Reported measurements

## BaHPO4 (orthorhombic)
Experimental results
density: 4.2 g/cm³

## Ca3Si(CO3)(SO4)O3(H2O)15 (thaumasite, specific gravity of mineral)
Experimental results
density: 1.9 g/cm³

## Li (β, bcc, 293 K)
Experimental results
density: 0.53 g/cm³

## KAl2(AlSi3)O10(OH)2 (C2/c, muscovite 2M1, from cell volume)
Experimental results
density: 2.8 g/cm³

## Al2O3 (hexagonal)
Experimental results
density: 4 g/cm³

## NaSbO3 (R-3, brizziite)
Experimental results
density: 4.8 g/cm³

## CsGe (cubic)
Experimental results
density: 4.3 g/cm³

## Ca(MnO4)2(H2O)4 (288 to 298 K)
Experimental results
density: 2.4 g/cm³

## Na2CrO4(H2O)10 (P21/c)
Experimental results
density: 1.5 g/cm³

## TlClO4 (orthorhombic, 293 K)
Experimental results
density: 5 g/cm³

## La0.6Pb0.4MnO3
Experimental results
density: 7.5 g/cm³

## KAlSi3O8 (K-feldspar)
Experimental results
density: 2.6 g/cm³

## GeO2 (quartz structure)
Experimental results
density: 4.2 g/cm³

## Li2EuGeS4 (tetragonal, calculated from X-ray cell, 173 K)
Experimental results
density: 3.7 g/cm³

## CaCO3 (aragonite)
Experimental results
density: 3 g/cm³

## SiO2 (amorphous, film, approximate, depends on oxidation or deposition process, 300 K)
Experimental results
density: 2.2 g/cm³

## KPbPS4 (orthorhombic, calculated from lattice parameters)
Experimental results
density: 3.7 g/cm³

## MnCO3 (R-3c, rhodochrosite, at STP)
Experimental results
density: 3.7 g/cm³

## Pb(Fe2Cu)(SO4)2(OH)6 (beaverite-(Cu), X-ray density)
Experimental results
density: 4.2 g/cm³

## UO2 (solid near melting point, 3073 K)
Experimental results
density: 9.7 g/cm³

## Co3V2O8 (P4332, powder, cubic metastable vacancy-ordered spinel, X-ray density)
Experimental results
density: 4.7 g/cm³

## NiSi2 (Fm-3m, C1)
Experimental results
density: 4.8 g/cm³

## Mg6Fe(OH)13CO3(H2O)4 (brugnatellite)
Experimental results
density: 2.1 g/cm³

## Fe (near STP)
Experimental results
density: 7.9 g/cm³

## VP (NiAs type, 298 K)
Experimental results
density: 4.7 g/cm³

## SnO2 (P42/mnm, cassiterite (rutile type))
Experimental results
density: 6.8 g/cm³

## NaFeRuO4 (Pnma, CaFe2O4 type, directly measured, not X-ray density)
Experimental results
density: 5.5 g/cm³

## Cu3Al4(PO4)2(OH)12(H2O)2 (sieleckiite, monoclinic)
Experimental results
density: 3 g/cm³

## MgFe(SO4)2(OH)(H2O)7 (botryogen)
Experimental results
density: 2.1 g/cm³

## MoSe2 (P63/mmc, 2H)
Experimental results
density: 7 g/cm³

## NH4Br (cubic, 250 K)
Experimental results
density: 2.4 g/cm³

## KNbO3 (orthorhombic perovskite)
Experimental results
density: 4.6 g/cm³